{"formula": "PBr5 (orthorhombic, 293 K)", "source": "measured", "density [g/cm³]": 3.5}
{"formula": "Li3NbS4 (Fm-3m, powder, rock salt, mechanochemically prepared, may contain amorphous phase)", "source": "measured", "density [g/cm³]": 2.9}